By experiment, one obtains for Ti (β, high-temperature term of two-exponential fit, for Mn, 1200 to 1900 K) an activation energy of diffusion of 270 kJ/mol.

By experiment, one obtains for KCl (for I, 770 to 920 K) an activation energy of diffusion of 193 kJ/mol.

Measurements on Al (for Cd, 714 to 907 K) yield an activation energy of diffusion of 124 kJ/mol.

By experiment, one obtains for Ni0.879Cu0.121 (for Ni, 1327 to 1633 K) an activation energy of diffusion of 314 kJ/mol.